Researchers measured Ca5(PO4)3OH (hydroxylapatite, hexagonal) and found that its density is 3.155 g/cm³.

When TiO2 (srilankite) is measured, the density is 4.37 g/cm³.

Researchers measured SiO2 (quartz) and found that its density is 2.67 g/cm³.

When Cu (initial density of shock-wave samples) is measured, the density is 8.931 g/cm³.

Researchers measured Li2MnSnS4 (β, monoclinic, X-ray density) and found that its density is 2.981 g/cm³.

When Si3N4 (Fd-3m, polycrystal, γ (cubic spinel)) is measured, the density is 4.012 g/cm³.

When FeTe2 (Pnnm, frohbergite, calculated from X-ray cell) is measured, the density is 8.057 g/cm³.

When Pb4(BO3)2SO4 (monoclinic) is measured, the density is 7 g/cm³.